Measured properties

Ag (for In, 865 to 1210 K) | measured | diffusion prefactor D0 0.41 cm²/s